Laboratory data

compound & method & elastic constant C44 [GPa] \\
\hline
GeO2 (P42/mnm, rutile structure, 298 K) & experiment & 162 \\
Y2O3 (cubic) & experiment & 75 \\
Zr0.75Nb0.25 (Im-3m, bcc, 300 K) & experiment & 33 \\
Ir (Fm-3m, fcc) & experiment & 262 \\
Xe (solid, 160.5 K) & experiment & 1.4 \\
Ti (hcp) & experiment & 47 \\
Si3N4 (ceramic, β, single-crystal constants from X-ray elastic constants via Kröner model, pressureless sintered) & experiment & 106 \\
MgO(Al2O3)2.61 (Fd-3m, spinel) & experiment & 158 \\
FeSiO3 (ferrosilite (orthorhombic pyroxene), 298 K) & experiment & 59 \\
FeS2 (Pa-3, pyrite, 298 K) & experiment & 114 \\
CrMnFeCoNi (fcc, 300 K) & experiment & 129 \\
U (α, adiabatic, 298 K) & experiment & 124 \\
Li (Im-3m, bcc, 298 K) & experiment & 8.8 \\
Ag (75 K) & experiment & 50 \\
Ti0.7263Nb0.2041Ta0.0349Zr0.0346 (Im-3m, β (bcc), composition converted from wt%) & experiment & 33 \\
C (cubic covalent crystal) & experiment & 576 \\